Measured properties

Task: give the experimental result for FeSiO3 (clinoferrosilite).
Answer: density 4.07 g/cm³

Q: What density has been measured for Gd3Sc2Ga3O12 (cubic garnet, undoped, 300 K)?
A: 6.439 g/cm³.

Task: give the experimental result for PbO (massicot (β), synthetic).
Answer: density 9.56 g/cm³

Task: give the experimental result for S (P2/c, γ (rosickyite), calculated from X-ray cell).
Answer: density 2.02 g/cm³

Task: give the experimental result for BaCl2(H2O)2 (monoclinic).
Answer: density 3.05 g/cm³

Task: give the experimental result for K3Ti8O17 (C2/m, X-ray density).
Answer: density 3.57 g/cm³

Q: What density has been measured for Si3N4 (theoretical density)?
A: 3.2 g/cm³.

Task: give the experimental result for CaThO3 (perovskite type).
Answer: density 6.368 g/cm³

Q: What density has been measured for BaMnF4 (Cmc21, X-ray density)?
A: 4.634 g/cm³.

Task: give the experimental result for NaBePO4 (beryllonite).
Answer: density 2.85 g/cm³

Task: give the experimental result for MnFe2O4.
Answer: density 4.87 g/cm³

Task: give the experimental result for K5HMn3V12O39(H2O)10 (triclinic).
Answer: density 2.91 g/cm³

Q: What density has been measured for Na9Sb(Ge2S6)2 (monoclinic, X-ray density)?
A: 2.905 g/cm³.

Task: give the experimental result for Pb5Fe2(VO4)2O4 (P21/m, heyite, calculated from X-ray cell).
Answer: density 6.284 g/cm³

Task: give the experimental result for Ca2NaH(SiO3)3 (pectolite, specific gravity of mineral).
Answer: density 2.8 g/cm³

Task: give the experimental result for NH4Cr(SO4)2(H2O)12 (alum).
Answer: density 1.73 g/cm³

Task: give the experimental result for Ca4Si3O10(H2O)2 (trabzonite, measured specific gravity).
Answer: density 2.9 g/cm³

Task: give the experimental result for Bi2Te3 (tetradymite).
Answer: density 7.642 g/cm³

Task: give the experimental result for KClO3 (298 K).
Answer: density 2.3 g/cm³

Task: give the experimental result for K2Ca4Mg(SO4)6(H2O)2.
Answer: density 2.801 g/cm³

Task: give the experimental result for NaAlSi2O6(H2O) (analcite, natural sample).
Answer: density 2.249 g/cm³

Task: give the experimental result for CdTe (F-43m).
Answer: density 5.851 g/cm³

Q: What density has been measured for Gd (given as specific gravity)?
A: 7.898 g/cm³.

Task: give the experimental result for Bi2S3.
Answer: density 7 g/cm³